Experimental results

compound, source, linear thermal expansion coefficient [10⁻⁶/K]
"SiO2 (alpha quartz, along a)", measured, 14.3
"SiC (mirror substrate grade, density 3.05 g/cm3)", measured, 2.5
"Si3N4 (P31c, α, bulk, 298 to 1273 K)", measured, 2.87
Ta (273 to 773 K), measured, 6.7
Be (grade S-200), measured, 11.5
"TiO2 (along c, 299 to 728 K)", measured, 10.5
"UN (Fm-3m, rock salt)", measured, 9.72
"(Mg0.30Fe0.68Ca0.02)2Si2O6 (orthopyroxene, mean from room temperature, along b)", measured, 14.5
Fe (10 K), measured, 0.04
Y2O3 (cubic), measured, 8.1
InN (along a), measured, 3.8
KBr (75 K), measured, 25
"Mn3Al2(SiO4)3 (Ia-3d, spessartite garnet, 313 K)", measured, 8.24
CaB6 (293 to 1073 K), measured, 6.5
Fe (400 K), measured, 12.9
"Al2O3 (ceramic, sintered substrate)", measured, 7.2
Gd (hcp), measured, 6.4
BN (cubic), measured, 3.5
W (approximate rounded value), measured, 5
"W (polycrystal, approximate mean value, 298 to 1273 K)", measured, 4.2
"Au0.525Cd0.475 (β1 (cubic), 343 to 378 K)", measured, 33
Ir (298 K), measured, 6.48
"In (along c, 4 K)", measured, -1.05
"SiO2 (low cristobalite, 273 to 393 K)", measured, 22.3
Si3N4 (manufacturer's data), measured, 3.4
"Cr (electrodeposit, on reheating, 293 to 1073 K)", measured, 9.8
Ni, measured, 13.8
"Pr (P63/mmc, α, double close-packed hexagonal, along a, 297 K)", measured, 4.5
AlN (hexagonal), measured, 4.6
"ZrC (NaCl type, 283 to 773 K)", measured, 6.6
"ZrC (cubic face-centered, 293 to 2073 K)", measured, 6.95
Ge (130 K), measured, 3.62